With a band gap of approximately 1.58 eV, AgInGeSe₄ is a semiconductor. Another example is In(PO₃)₃, with a band gap of around 5.6 eV.